Laboratory data

FeYb4S7 (Y5S7 type) | measured | unit cell a = 12.448 Å, b = 3.732 Å, c = 11.279 Å